Values from experiment

formula, source, unit cell
"ZrCr2H3.5 (Fd-3m, MgCu2 type)", lab-measured, a = 7.697 Å
"MgTiO3 (R-3, ilmenite, 298 K)", lab-measured, "a = 5.052 Å, c = 13.893 Å"
"Pd3Sn2 (P63/mmc, partially filled NiAs type (B8), alloy with 40 at.% Sn)", lab-measured, c = 5.645 Å
"NiIn (Pm-3m, δ, B2, phase stable above 760 C)", lab-measured, a = 3.09 Å